Values from experiment

## LiNbO3
Experimental results
piezoelectric coefficient e16: -2.4 C/m²